Measured properties

Researchers measured CuAl2 (I4/mcm, θ) and found that its unit cell is a = 6.067 Å, c = 4.877 Å.

When WS2 (2H) is measured, the unit cell is a = 3.15 Å, c = 12.27 Å.

Researchers measured C (chaoite, hexagonal) and found that its unit cell is a = 8.95 Å, c = 14.08 Å.

When Nb1.12S2 (R3m, 3R) is measured, the unit cell is a = 3.33 Å, c = 17.8 Å.

Researchers measured Se (gamma (A8)) and found that its unit cell is a = 4.36 Å, c = 4.95 Å.

Researchers measured La2NiO4 (I4/mmm, K2NiF4 type) and found that its unit cell is a = 3.862 Å, c = 12.667 Å.

Researchers measured PtTl (hexagonal) and found that its unit cell is a = 5.616 Å, c = 4.659 Å.

Researchers measured PbO (tetragonal) and found that its unit cell is a = 3.98 Å, c = 5.02 Å.

When Ba2SiO4 (orthorhombic) is measured, the unit cell is c = 7.489 Å.

When Gd3Ga5O12 (Ia-3d, garnet, Czochralski-grown, slightly contaminated during growth) is measured, the unit cell is a = 12.383 Å.

When Mo2C (hexagonal) is measured, the unit cell is a = 2.994 Å, c = 4.722 Å.

When Tl2Se (P4/n, tetragonal) is measured, the unit cell is a = 8.54 Å, c = 12.71 Å.